Measured properties

## CoGe1.5S1.5 (R-3, ternary skutterudite, rhombohedral, 300 K)
Measured results
thermal conductivity: 2 W/(m K)

## ZnO (ceramic, rough guide value, 1073 K)
Measured results
thermal conductivity: 5.3 W/(m K)

## CdSiP2 (chalcopyrite)
Measured results
thermal conductivity: 13.6 W/(m K)

## K (high purity, 100 K)
Measured results
thermal conductivity: 110 W/(m K)

## Cu2Se (approximate minimum near the alpha-beta phase transition, 400 K)
Measured results
thermal conductivity: 0.2 W/(m K)

## CaF2 (Fm-3m, fluorite, undoped, approximate value)
Measured results
thermal conductivity: 10 W/(m K)

## Sb2Te3 (film, in-plane of film, total, along in film plane, 316 K)
Measured results
thermal conductivity: 4.5 W/(m K)

## Ta (total, at twice the Debye temperature)
Measured results
thermal conductivity: 52 W/(m K)

## SiC (P63mc, 4H, 300 K)
Measured results
thermal conductivity: 348 W/(m K)

## CdGeAs2 (298 K)
Measured results
thermal conductivity: 4.2 W/(m K)

## SiO2 (amorphous, fused silica, 200 K)
Measured results
thermal conductivity: 1.12 W/(m K)

## Al2O3 (ceramic, hot pressed, approximate, 298 K)
Measured results
thermal conductivity: 30 W/(m K)

## H2O (ice, 273 K)
Measured results
thermal conductivity: 2.23 W/(m K)

## AgBr (273 K)
Measured results
thermal conductivity: 1.03 W/(m K)

## Bi2Te3 (n-type, 3e17 cm-3 at 77 K, 300 K)
Measured results
thermal conductivity: 2.9 W/(m K)

## W (approximate, 298 K)
Measured results
thermal conductivity: 180 W/(m K)